Measured properties

CsCl (Pm-3m, CsCl type) by measurement -> formation enthalpy -443 kJ/mol
WO2 by measurement -> formation enthalpy -560.1 kJ/mol
Na4NpO5 (β, 298.15 K) by measurement -> formation enthalpy -2315.4 kJ/mol
SiO2 (amorphous, glass, 298 K) by measurement -> formation enthalpy -902.17 kJ/mol
NaF (cubic, 298 K) by measurement -> formation enthalpy -577 kJ/mol
P2O5 (298 K) by measurement -> formation enthalpy -1531 kJ/mol
CdCO3 (298 K) by measurement -> formation enthalpy -761 kJ/mol
Al2O3 by measurement -> formation enthalpy -1643 kJ/mol
ThSi2 (298 K) by measurement -> formation enthalpy -170.8 kJ/mol
Al(OH)3 (P21/c, gibbsite (hydrargillite), 298 K) by measurement -> formation enthalpy -1300 kJ/mol
Co(OH)2 (P-3m1, brucite type) by measurement -> formation enthalpy -540 kJ/mol
FeWO4 (298 K) by measurement -> formation enthalpy -1190 kJ/mol
As2O3 (298 K) by measurement -> formation enthalpy -639.73 kJ/mol
K2CuCl4(H2O)2 (298.15 K) by measurement -> formation enthalpy -1697 kJ/mol
BaO (Fm-3m, NaCl type, 298 K) by measurement -> formation enthalpy -553.5 kJ/mol
Bi2Te3 (298 K) by measurement -> formation enthalpy -77.4 kJ/mol
Mg2SiO4 (Fd-3m, γ (spinel), assessed from calorimetry and phase equilibria, 298 K) by measurement -> formation enthalpy -2133.2 kJ/mol
NaTl (298 K) by measurement -> formation enthalpy -33.08 kJ/mol
HgS (α, red) by measurement -> formation enthalpy -56.9 kJ/mol
VN (Fm-3m, NaCl type, 298 K) by measurement -> formation enthalpy -217 kJ/mol
Ca3WO6 (298 K) by measurement -> formation enthalpy -2933 kJ/mol
Co(NH3)6(N3)3 (298 K) by measurement -> formation enthalpy 128.4 kJ/mol
AgNO3 (298 K) by measurement -> formation enthalpy -123.22 kJ/mol
K2NpO4 (298.15 K) by measurement -> formation enthalpy -1784.3 kJ/mol